Values from experiment

In the laboratory, Bi2.1Sr1.9CaCu2O8.23 (ceramic, Bi-2212) shows a superconducting temperature of 66 K. In the laboratory, Tl2Ba2CaCu2O8 (film, Tl-2212, zero resistance, on LaAlO3 (001)) shows a superconducting temperature of 106 K. In the laboratory, ScMo6S8 shows a superconducting temperature of 2.6 K. In the laboratory, Bi2Sr2CaCu2O8 (Bi2212, doped with 1.60 at.% Co, semiconducting below about 190 K) shows a superconducting temperature of 66 K. In the laboratory, Zn shows a superconducting temperature of 0.91 K. In the laboratory, MgB2 (polycrystal, 1.4 wt% O in starting boron, synthesised in flowing Ar, 800 C) shows a superconducting temperature of 38 K. According to lab measurements, In (film, thin film) has a superconducting temperature of 3.7 K. In the laboratory, Nb3Ge (highest observed) shows a superconducting temperature of 23 K. According to lab measurements, Bi2Sr2Ca5Cu6O16 (film, Bi-2256, zero resistance) has a superconducting temperature of 10 K. In the laboratory, Mo0.60Re0.395 (approximate Mo content) shows a superconducting temperature of 11 K. According to lab measurements, Nb3Sn (Pm-3n, film, A15) has a superconducting temperature of 18 K. In the laboratory, ZrNCl0.7 (β) shows a superconducting temperature of 13 K.